Experimental results

By experiment, one obtains for AgO (298 K) a standard entropy of 58.5 J/(mol K).
By experiment, one obtains for SrS (cubic) a standard entropy of 68 J/(mol K).
By experiment, one obtains for Ca5Si6O17(H2O)3 (298 K) a standard entropy of 513.2 J/(mol K).
Measurements on TeI (α, 298 K) yield a standard entropy of 101 J/(mol K).